Measured properties

composition, source, reflectance [%]
"Rh (film, at 400 nm)", measured, 75.9
"Cu9S5 (digenite, visible light)", measured, 21
"Ca4Al2Fe2O10 (at 589 nm, brownmillerite, maximum over orientations)", measured, 12.3
"ZrO2 (at 589 nm, baddeleyite, minimum of anisotropic reflectance)", measured, 12.7
"Cu (film, at 500 nm, evaporated)", measured, 60
"Pd3Ag2S (P4332, at 470 nm, coldwellite)", measured, 41.9
"AgHgAsS3 (C2/c, at 580 nm, laffittite, R2, higher of two polarisations)", measured, 30.8
"Al (film, at 190.7 nm, evaporated in ultrahigh vacuum, unoxidized, composite data, 298 K)", measured, 92.6
"Au (at 600 nm, 843 K)", measured, 87
Ge (at 476.8 nm), measured, 48
"PbSb2S4 (at 470 nm, zinkenite, in air; composition reported between PbSb2S4 and Pb6Sb14S27, in the basal plane)", measured, 38.9
"Ag (film, at 1500 nm, freshly evaporated)", measured, 98.9